Values from experiment

formula	heat of fusion (experimental) [kJ/mol]
MoF6 (body-centered cubic)	4.435
V2O5	64
GaBr3	11.71
Cu (Fm-3m, fcc)	13.3
AgNO3	11.53
Na2TiO3 (B)	70.29
Ti	15.47
MgSiO3 (enstatite, metastable congruent melting at 1834 K)	77
Ca3(PO4)2	50
CaCl2	26
Tl	4.2
CdF2	22.6
SO2 (rhombic)	7.4
As (gray)	24.44
MgSiO3	75.3
SrBr2 (I)	10.46
Al	10.68
Fe0.95O (cubic)	31.34
Ni	17.2
Sb2O3	54
Na2SiO3	52
NaNO3	16.11
H2S	2.41
IrF6	5